Laboratory data

## NiO
Experimental results
work function: 5.55 eV

## Ir (Richardson work function)
Experimental results
work function: 5.4 eV

## W (Richardson constant b)
Experimental results
work function: 4.5155 eV

## Cu (average over surfaces)
Experimental results
work function: 4.45 eV

## Rh ((111) face)
Experimental results
work function: 5.46 eV

## Th
Experimental results
work function: 3.67 eV

## Ag (relatively uncertain value)
Experimental results
work function: 4.26 eV

## W2C (Richardson constant 190 A/cm2K2)
Experimental results
work function: 4.58 eV

## Ru
Experimental results
work function: 4.8 eV

## Mo (average of literature values)
Experimental results
work function: 4.24 eV

## AlN (film, air-exposed epitaxial film, unchanged after sputter and anneal)
Experimental results
work function: 4.5 eV

## Dy2O3 (effective work function at T, 1850 K)
Experimental results
work function: 3 eV

## SnO2 (film, spin-coated film annealed at 200 C, as prepared)
Experimental results
work function: 4.16 eV

## Re ((2113) face, hcp)
Experimental results
work function: 4.34 eV

## Ti
Experimental results
work function: 4.02 eV

## Pt ((100) face, 1x1 surface)
Experimental results
work function: 5.75 eV